Experimental results

compound, source, melting point [K]
CrB2 (hexagonal), experimental, 2340
"ZrC (Fm-3m, rock-salt)", experimental, 3810
NbBe12 (body-centered tetragonal), experimental, 1960
Pb2Li(PO3)5 (congruent), experimental, 893
"CrSb2 (Pnnm, marcasite/loellingite type, incongruent, peritectic)", experimental, 991
"BeO (powder, commercial flame-spray powder)", experimental, 2840
Al (cubic), experimental, 934
Tc, experimental, 2490
Sr(OH)2, experimental, 783
SrSe, experimental, 1870
HgBr, experimental, 678
Zn (freezing point), experimental, 693